Reported measurements

| composition | Debye temperature [K], measured |
|---|---|
| La1.85Sr0.15CuO4 (calorimetric) | 439 |
| CaF2 (fit to heat capacity over a wide temperature range, pre-1926 data, calorimetric) | 474 |
| Cs (for T near half the Debye temperature, calorimetric) | 45 |
| Pb (limit at 0 K, calorimetric) | 106.7 |
| Sn (Fd-3m, grey tin, low-temperature limit, calorimetric) | 212 |
| Ge (calorimetric, 80 K) | 354 |
| KCl (from high-temperature sound velocities, elastic, 300 K) | 230 |
| In (from heat capacity at T near half the Debye temperature, calorimetric) | 140 |
| KCl (at T about half the Debye temperature, calorimetric) | 230 |
| Eu (bcc, low-temperature value) | 107 |
| Sb (fit where heat capacity is half the Dulong-Petit value, calorimetric) | 200 |
| Mg (from data near half the Debye temperature, calorimetric) | 330 |